Laboratory data

composition, source, Curie temperature [K]
La0.1Gd0.9TiO3 (Pnma), lab-measured, 18